Reported measurements

compound, source, refractive index
"CsH2AsO4 (at 532.1 nm, along c, 298 K)", experimental, 1.6
"Al (film, at 2000 nm, thick annealed film)", experimental, 2.3
"Al2O3 (infrared, typical value in transparent range)", experimental, 1.8
"Mg2Cl(OH)3(H2O)4 (at 589 nm, korshunovskite, greatest principal value)", experimental, 1.5
Ni (at 1000 nm), experimental, 2.9
"MgAl2O4 (Fd-3m, at 589 nm, spinel)", experimental, 1.7
"ZnSe (at 10600 nm, CVD material)", experimental, 2.4
"Pt(NH3)2Cl4 (isomer with NH3 trans to Cl, middle principal value)", experimental, 1.9
"MgF2 (at 640 nm, in the basal plane, 298 K)", experimental, 1.4
InAs (at 28570 nm), experimental, 3.2
"LiClO4(H2O)3 (at 589 nm, hexagonal, along c)", experimental, 1.4
"(NH4)3UO2F5 (at 589 nm, middle principal value)", experimental, 1.5